Experimental results

Task: give the experimental result for Ga0.77Al0.23As.
Answer: band gap 1.69 eV

Q: What band gap has been measured for ZnSnP2 (I-42d, chalcopyrite, conduction minimum at Gamma)?
A: 1.66 eV.